Reported measurements

compound	unit cell (lab-measured)
RbV(HPO4)2 (α)	a = 8.831 Å, b = 9.45 Å, c = 7.188 Å
PdCu3 (fcc)	a = 3.697 Å
CaZr1.30Ti1.70O7 (zirconolite)	a = 12.445 Å, b = 7.288 Å, c = 11.487 Å
Cu(UO2)2(PO4)2(H2O)8 (P4/n, metatorbernite, Z = 2 cell, doubled c)	a = 6.969 Å, c = 17.306 Å